UIn3 (Pm-3m, AuCu3 type) by measurement -> magnetic order antiferromagnetic
FeO (Fm-3m, NaCl type, exactly stoichiometric FeO not known) by measurement -> magnetic order antiferromagnetic